Mg2SiO4 (forsterite (olivine), 298 K) | experimental | elastic constant C12 69 GPa
KCl (Fm-3m, NaCl structure) | experimental | elastic constant C12 6.55 GPa
PbS | experimental | elastic constant C12 33.3 GPa
NaClO3 (cubic) | experimental | elastic constant C12 15.5 GPa
Ta (298 K) | experimental | elastic constant C12 156 GPa
Mg2SiO4 (forsterite, 700 K) | experimental | elastic constant C12 61.8 GPa
Zn (P63/mmc, hcp, 298 K) | experimental | elastic constant C12 34.2 GPa
CsBr (Pm-3m, CsCl type, adiabatic, 298 K) | experimental | elastic constant C12 8.07 GPa